Q: What Néel temperature has been measured for Sr2CoOsO6 (double perovskite, upper of two antiferromagnetic transitions)?
A: 108 K.

Task: give the experimental result for CoRh1.5Cr0.5S4.
Answer: Néel temperature 360 K

Task: give the experimental result for Tm (P63/mmc, hcp, c-axis sinusoidal antiferromagnetic phase).
Answer: Néel temperature 56 K

Task: give the experimental result for GdCuGe.
Answer: Néel temperature 17 K